[experimental] HfAl (Cmcm, powder, Bf type, directly measured density): density = 8.97 g/cm³
[experimental] K2Mg(CrO4)2(H2O)2 (triclinic): density = 2.59 g/cm³
[experimental] NH4Br (solid, 320 K): density = 2.4256 g/cm³
[experimental] Al (polycrystal, 99.5% purity, sand cast): density = 2.7 g/cm³
[experimental] Ca11GaSb9 (orthorhombic, from X-ray cell, 130 K): density = 4.355 g/cm³
[experimental] Be (approximate value): density = 1.85 g/cm³
[experimental] U2Al3Cu7 (P6/mmm, CaCu5 type): density = 8.94 g/cm³
[experimental] Zn (293 K): density = 7.2 g/cm³